## C (Fd-3m, diamond)
Experimental results
band gap: 5.33 eV

## AgInSe2
Experimental results
band gap: 1.24 eV

## InN (Varshni fit extrapolated to 0 K, 0 K)
Experimental results
band gap: 0.69 eV

## CdS (low temperature)
Experimental results
band gap: 2.58 eV

## In2O3 (cubic, approximate, 300 K)
Experimental results
band gap: 3.0 eV

## GaAs (substrate of laser structure, surface photovoltage spectroscopy, 298 K)
Experimental results
band gap: 1.42 eV

## In0.09Ga0.91N (film, n-type, on sapphire, photoluminescence and X-ray diffraction, 298 K)
Experimental results
band gap: 3.0 eV

## InAs (direct)
Experimental results
band gap: 0.42 eV

## K3Sb (cubic, p-type photocathode)
Experimental results
band gap: 1.4 eV

## PbSe (Fm-3m, rock-salt, direct, 4 K)
Experimental results
band gap: 0.15 eV

## SrTiO3 (approximate; Nb-doped, valence band maximum below Fermi level taken as at conduction band minimum, photoemission)
Experimental results
band gap: 3.1 eV

## GaAs (n-type substrate, approximate)
Experimental results
band gap: 1.4 eV

## SrSi2O2N2 (Eu2+-doped phosphor)
Experimental results
band gap: 5.88 eV

## Sn2S3 (indirect, XPS and IPES, 300 K)
Experimental results
band gap: 1.1 eV

## AgAlO2 (orthorhombic β)
Experimental results
band gap: 2.95 eV

## TiO2 (P42/mnm, rutile, stoichiometric, approximate, optical absorption and photoconductivity)
Experimental results
band gap: 3.0 eV

## InN (direct)
Experimental results
band gap: 0.67 eV

## Gd2O3 (Ia-3, cubic bixbyite)
Experimental results
band gap: 5.9 eV

## Te (thermal gap, from temperature dependence of intrinsic concentration, parabolic bands, intrinsic carrier concentration, 300 K)
Experimental results
band gap: 0.33 eV

## ZnSe (intrinsic)
Experimental results
band gap: 2.82 eV

## CdS (direct, 300 K)
Experimental results
band gap: 2.53 eV

## Ga2O3 (Fd-3m, film, γ (spinel type), indirect, undoped)
Experimental results
band gap: 4.4 eV

## CaTiO3 (ceramic, approximate)
Experimental results
band gap: 3.4 eV

## GaP (F-43m, zincblende, 0 K)
Experimental results
band gap: 2.34 eV